Measured properties

composition & method & Schottky defect formation energy [eV] \\
\hline
CdS (doubly ionized Cd and S vacancies, from equilibrium constant) & experiment & 4.09 \\
CsCl (CsCl type) & experiment & 1.86 \\
LiF (includes vacancies bound in neutral pairs) & experiment & 2.45 \\
KCl & experiment & 2.6 \\